Experiments find that KH2PO4 has an elastic constant C44 of 12.6 GPa. Experiment gives KAl0.865Cr0.135(SO4)2(H2O)12 (298 K) an elastic constant C44 of 8.1 GPa. Experiments find that Be (P63/mmc, hcp, 298 K) has an elastic constant C44 of 154.9 GPa. Experiments find that Au (Fm-3m, A1, adiabatic, 298 K) has an elastic constant C44 of 42 GPa. Experiment gives PbSe (300 K) an elastic constant C44 of 17 GPa. Experiments find that Si has an elastic constant C44 of 80.36 GPa. Experiments find that GaSb (F-43m, zinc blende, 296 K) has an elastic constant C44 of 43.22 GPa. Experiment gives Pb(Mg0.2333Nb0.4667Ti0.3)O3 (pseudo-tetragonal (4mm), poled along [001]) an elastic constant C44 of 71 GPa. Experiments find that RbTiOPO4 has an elastic constant C44 of 33 GPa. Experiment gives Pb0.9895Tl0.0105 (77 K) an elastic constant C44 of 18.14 GPa. Experiment gives LaB6 (300 K) an elastic constant C44 of 90.1 GPa. Experiment gives CdTe (F-43m, zinc blende) an elastic constant C44 of 20.4 GPa. Experiment gives Th (cubic, 298 K) an elastic constant C44 of 45.5 GPa. Experiment gives SiO2 (quartz, adiabatic, 298 K) an elastic constant C44 of 57 GPa. Experiments find that Al (fcc) has an elastic constant C44 of 28.5 GPa. Experiment gives Au (Fm-3m, fcc, adiabatic, 298 K) an elastic constant C44 of 41.5 GPa.